Mg1.5Fe0.5Si2O6 (orthopyroxene, mean from room temperature, along b) | experimental | linear thermal expansion coefficient 13.4 10⁻⁶/K
Re (2800 K) | experimental | linear thermal expansion coefficient 9.8 10⁻⁶/K
Pd (mean, within about 25-1000 C) | experimental | linear thermal expansion coefficient 12 10⁻⁶/K
Bi2Te3 (along c, 200 K) | experimental | linear thermal expansion coefficient 20 10⁻⁶/K
BeO | experimental | linear thermal expansion coefficient 6.4 10⁻⁶/K
LiSrAlF6 (Cr-doped, along a, 298 K) | experimental | linear thermal expansion coefficient 25 10⁻⁶/K
MoSi2 (mean from room temperature to an upper limit between 1205 and 1580 C) | experimental | linear thermal expansion coefficient 9 10⁻⁶/K
YAl3(BO3)4 (R32, along c) | experimental | linear thermal expansion coefficient 12.5 10⁻⁶/K
Sc2(MoO4)3 (orthorhombic, along b, 183 to 298 K) | experimental | linear thermal expansion coefficient 10.82 10⁻⁶/K
Al5Fe2 (900 K) | experimental | linear thermal expansion coefficient 19.8 10⁻⁶/K
ThSiO4 (β, monoclinic, along a, 573 K) | experimental | linear thermal expansion coefficient 5.8 10⁻⁶/K
Al2O3 (ceramic, 99% alumina) | experimental | linear thermal expansion coefficient 5.9 10⁻⁶/K